[experimental] MnAl (P4/mmm, film, τ, L1_0, 30 nm sputtered film on MgO-seeded Si, order parameter 0.94): saturation magnetisation = 0.377 T
[experimental] Fe0.942Si0.058 (polycrystal, saturation flux density, grain-oriented sheet): saturation magnetisation = 2.01 T